HgTe (F-43m, zinc blende, 300 K) | experimental | heat capacity 54.81 J/(mol K)